[measured] NaH3(SeO3)2 (α, paraelectric phase, above -79 C, optical absorption edge): temperature slope of the gap = -0.71 meV/K
[measured] Si (indirect, X minimum): temperature slope of the gap = -0.23 meV/K
[measured] InAs (F-43m, zinc blende, 300 K): temperature slope of the gap = -0.28 meV/K
[measured] Ge (absorption edge shift, 77 to 300 K): temperature slope of the gap = -0.45 meV/K
[measured] GaSb (direct gap): temperature slope of the gap = -0.37 meV/K
[measured] Si (indirect gap to (100) minima, approximate): temperature slope of the gap = -0.25 meV/K
[measured] SiC (P63mc, 6H, indirect gap): temperature slope of the gap = -0.33 meV/K